Measured properties

Experiment gives Nb2O5 a melting point of 1448 °C. Experiments find that LiSO3F has a melting point of 360 °C. Experiments find that P4O10 (hexagonal, under its own vapour pressure, 0.49 MPa) has a melting point of 420 °C. Experiments find that Cu2HgGeS4 has a melting point of 907 °C. Experiments find that CaCr2O4 has a melting point of 2160 °C. Experiment gives K8Th(MoO4)6 (monoclinic palmierite type, incongruent) a melting point of 740 °C. Experiments find that Si (diamond) has a melting point of 1423 °C. Experiment gives FeAs (orthorhombic) a melting point of 1050 °C.